Measured properties

When Zn (P63/mmc, hcp, 293 to 373 K) is measured, the linear thermal expansion coefficient is 31.2 10⁻⁶/K. Researchers measured Pu (Fddd, γ, mean over phase range, on heating) and found that its linear thermal expansion coefficient is 32 10⁻⁶/K. Researchers measured In (tetragonal, in the basal plane, 400 K) and found that its linear thermal expansion coefficient is 77.3 10⁻⁶/K. Researchers measured LaNbO4 (I41/a, scheelite, undoped, on cooling in moist Ar, 773 to 1273 K) and found that its linear thermal expansion coefficient is 8.8 10⁻⁶/K. When Al3.92Cr0.50Si1.58O9.79 (mullite, about 10 wt% Cr2O3, along a, 573 to 1273 K) is measured, the linear thermal expansion coefficient is 3.1 10⁻⁶/K. Researchers measured SrTiO3 (mean, 298 to 1273 K) and found that its linear thermal expansion coefficient is 9.4 10⁻⁶/K. When Be (P63/mmc, hcp, average over directions) is measured, the linear thermal expansion coefficient is 11.5 10⁻⁶/K. Researchers measured La0.7Sr0.3MnO3 and found that its linear thermal expansion coefficient is 11.7 10⁻⁶/K. Researchers measured CaF2 (Fm-3m, fluorite) and found that its linear thermal expansion coefficient is 19.2 10⁻⁶/K. When Li2Al2Si4O12 (β, along a, 298 to 1273 K) is measured, the linear thermal expansion coefficient is -2.02 10⁻⁶/K. Researchers measured CuCN (along the M-CN chains, along chain direction, 90 to 490 K) and found that its linear thermal expansion coefficient is -32.1 10⁻⁶/K. When Ga2Se3 (β) is measured, the linear thermal expansion coefficient is 10.2 10⁻⁶/K.